Measured properties

[measured] Si (maximum, interstitial, for Li): solid solubility = 6e+19 per cm³
[measured] Si (maximum equilibrium, for Ga): solid solubility = 4.5e+19 per cm³
[measured] Si (approximate solid-solubility limit, for B): solid solubility = 4e+20 per cm³
[measured] SiC (for Al): solid solubility = 1e+21 per cm³
[measured] InAs (for S, 1073 K): solid solubility = 2.5e+20 per cm³
[measured] GaAs (maximum at 1000 C over Ga-As-Zn liquidus compositions, for Zn, 1273 K): solid solubility = 6e+20 per cm³
[measured] GaAs (approximate, for Cr, 1373 K): solid solubility = 5e+16 per cm³
[measured] GaAs (film, approximate, vapour-phase epitaxy, for Fe, 1023 K): solid solubility = 2e+17 per cm³
[measured] Ge (maximum, for Cu): solid solubility = 6.8e+16 per cm³
[measured] Si (for Sb, 1473 K): solid solubility = 6e+19 per cm³
[measured] Ge (maximum, for P, 873 K): solid solubility = 2e+20 per cm³
[measured] Si (for B, 1273 K): solid solubility = 1e+20 per cm³
[measured] Si (for As, 1373 K): solid solubility = 1.7e+21 per cm³
[measured] SiC (maximum, for B): solid solubility = 2e+19 per cm³
[measured] GaP (substitutional O on P site, p-type, doped with 6e17 cm-3 Zn, approximate, for O, 1298 K): solid solubility = 3e+17 per cm³
[measured] Si (electrically active limit, from carrier concentration, for P, 973 K): solid solubility = 2.7e+20 per cm³
[measured] InP (plated Cu source, for Cu, 1173 K): solid solubility = 4.2e+16 per cm³
[measured] Si (maximum, for N): solid solubility = 4.5e+15 per cm³
[measured] InAs (Zn and Se together, Zn/Se = 1:3, for Zn+Se, 1073 K): solid solubility = 3.7e+20 per cm³
[measured] Ge (approximate, for As, 823 K): solid solubility = 5e+19 per cm³
[measured] SiC (grown by sublimation, for Ga, 2473 K): solid solubility = 2.8e+18 per cm³
[measured] Si (maximum, at the melting point, for O): solid solubility = 3.1e+18 per cm³
[measured] SiC (P63mc, 6H, at above 2500 C, for In): solid solubility = 9.5e+16 per cm³
[measured] SiC (growth on (000-1) face, for Al, 2573 K): solid solubility = 7e+20 per cm³
[measured] SiC (P63mc, (0001) face, 6H, silicon face, for Ga, 2073 K): solid solubility = 1.5e+19 per cm³
[measured] Si (maximum, for As, 1423 K): solid solubility = 2e+21 per cm³
[measured] SiC (maximum, at high growth temperature, for N): solid solubility = 8e+20 per cm³
[measured] SiC (film, (0001) face, epitaxial growth on (0001) face, for Ga, 2573 K): solid solubility = 1.2e+19 per cm³
[measured] SiC (approximate, for Al): solid solubility = 2e+21 per cm³
[measured] Si (maximum, for C, 1693 K): solid solubility = 3e+17 per cm³
[measured] Si (for P, 1173 K): solid solubility = 6e+20 per cm³
[measured] InAs (co-doped, Zn/S = 1:3, for Zn+S, 1073 K): solid solubility = 4.3e+20 per cm³